| composition | electron–phonon coupling constant, experimental |
|---|---|
| NbC0.845 (Fm-3m, B1, disordered, McMillan) | 0.52 |
| Nb0.4Mo0.6 (bcc, from Tc and Debye temperature, mu* = 0.13 assumed, McMillan) | 0.31 |